compound & method & heat capacity [J/(mol K)] \\
\hline
Ce2(SO4)3(H2O)5 (Cc, monoclinic, 298 K) & experiment & 552 \\
Cr (293 K) & experiment & 25 \\
NaI (Fm-3m, rock salt (B1), 298 K) & experiment & 54 \\
Re (hcp, 300 K) & experiment & 25 \\